Experimental results

Task: give the experimental result for GaAs (direct E0 gap, Varshni fit extrapolated to 0 K, 0 K).
Answer: band gap 1.52 eV

Q: What band gap has been measured for Ga0.13Zn0.87N0.13O0.87?
A: 2.2 eV.